Experimental results

| composition | electronic permittivity, measured |
|---|---|
| ZnS (F-43m, polycrystal, zincblende, CVD multispectral grade, high-frequency limit) | 5.105 |